Measured properties

composition, source, defect level below the conduction band [meV]
"GaP (isoelectronic electron trap, Zn on Ga site, O on P site, for Zn-O nearest-neighbour pair)", measured, 300
"GaN (P63mc, wurtzite, donor, Ga site, from 1s-2p+ transition corrected for low-field nonlinearity, for Si)", measured, 30